Values from experiment

Task: give the experimental result for LiNbO3 (effective rc = r33-(n1/n3)^3 r13, clamped).
Answer: Pockels coefficient 21 pm/V

Q: What Pockels coefficient has been measured for ZnS (cubic -43m, r41)?
A: 2 pm/V.

Q: What Pockels coefficient has been measured for LiNbO3 (r33, unclamped, 298 K)?
A: 32 pm/V.

Q: What Pockels coefficient has been measured for RbTiOAsO4 (at 632.8 nm, r23, unclamped, 298 K)?
A: 17.5 pm/V.

Q: What Pockels coefficient has been measured for BaTiO3 (at 633 nm, tetragonal, r42, unclamped, derived from measured constants, 296 K)?
A: 1300 pm/V.

Q: What Pockels coefficient has been measured for GaAs (r41 = r52 = r63, wavelength 0.8-10 um)?
A: 1.2 pm/V.

Q: What Pockels coefficient has been measured for RbTiOAsO4 (at 633 nm, r13)?
A: 13.5 pm/V.

Task: give the experimental result for LiNbO3 (at 633 nm, r51, high frequency (radio frequency or higher)).
Answer: Pockels coefficient 28 pm/V

Q: What Pockels coefficient has been measured for Ba2NaNb5O15 (at 633 nm, r33, unclamped, absolute value)?
A: 48 pm/V.

Q: What Pockels coefficient has been measured for La3Ga5SiO14 (langasite, r11)?
A: 2.3 pm/V.

Q: What Pockels coefficient has been measured for KNbO3 (at 632.8 nm, mm2, r13, clamped)?
A: 21 pm/V.

Task: give the experimental result for LiNbO3 (at 500 nm, r13 = r23).
Answer: Pockels coefficient 9 pm/V